Experimental results

Experiments find that K4Co(CN)6 (298 K) has a density of 2.039 g/cm³.
Experiment gives TiO2 (I41/amd, anatase, specific gravity of mineral) a density of 3.9 g/cm³.
Experiment gives Ca3Al2Ge3O12 (Ia-3d, powder, garnet) a density of 4.37 g/cm³.
Experiments find that SrSO4 (specific gravity 60/60 F, 289 K) has a density of 3.96 g/cm³.
Experiments find that NaI(H2O)2 has a density of 2.45 g/cm³.
Experiments find that Ba3Zn6(TeO6)(Si2O7)2 (monoclinic) has a density of 5.025 g/cm³.
Experiment gives Ca(UO2)2(PO4)2(H2O)10 (autunite) a density of 3.2 g/cm³.
Experiment gives FeTiO3 (ilmenite, approximate, natural mineral) a density of 4.75 g/cm³.
Experiment gives BeO (ceramic, fully dense) a density of 3 g/cm³.
Experiment gives La2Fe14B a density of 7.4 g/cm³.
Experiments find that La0.85Tb0.15NbO4 (powder, monoclinic, X-ray density) has a density of 5.995 g/cm³.
Experiment gives Ca3Si2O7 (kilchoanite) a density of 2.992 g/cm³.